Reported measurements

formula & method & unit cell \\
\hline
Mn2GeTe4 (orthorhombic) & experiment & b = 8.12 Å \\
Gd (hex) & experiment & a = 3.64 Å \\
CuFeS2 (tetragonal) & experiment & a = 5.25 Å \\
HoB5O9 (I41/acd, α) & experiment & a = 8.18 Å, c = 33.45 Å \\
H3PO3 (orthorhombic) & experiment & b = 12.04 Å \\
Ce2O3 (θ, hexagonal) & experiment & a = 3.89 Å, c = 6.06 Å \\
HfH1.98 (body-centered tetragonal, ZrH2 type, 66.4 at.% H) & experiment & a = 3.46 Å, c = 4.39 Å \\
Mg0.6Mn0.4Fe2O4 & experiment & a = 8.41 Å \\
ZrO2 (Fm-3m, cubic fluorite) & experiment & a = 5.12 Å \\
TbTe (Fm-3m, NaCl type, 298 K) & experiment & a = 6.12 Å \\
As13Cd15Pd72 (P4/mmm, powder, TlAsPd5 type) & experiment & a = 3.99 Å, c = 6.97 Å \\
Mo6Se7I & experiment & a = 9.8 Å, c = 10.88 Å \\